Reported measurements

NdNiO3 (Pnma, coincides with metal-insulator transition) by measurement -> Néel temperature 200 K
MnO (fcc cation lattice) by measurement -> Néel temperature 116 K
GdVO3 (perovskite) by measurement -> Néel temperature 118 K
CoF2 by measurement -> Néel temperature 40 K
CrSe by measurement -> Néel temperature 279 K
GdNiGe2 (Cmcm, CeNiSi2 type) by measurement -> Néel temperature 24.5 K
HoBa2Cu3O7 (Ho sublattice ordering, possibly driven by nuclear spins) by measurement -> Néel temperature 0.15 K
TbNi2Si2 by measurement -> Néel temperature 15 K
PrFeO3 by measurement -> Néel temperature 707 K
CeIrGe3 (upper transition TN1, ambient pressure) by measurement -> Néel temperature 8.7 K
NdMnO3 (Pnma, orthorhombic) by measurement -> Néel temperature 85 K
CoAl0.4Rh1.6O4 (spinel) by measurement -> Néel temperature 24 K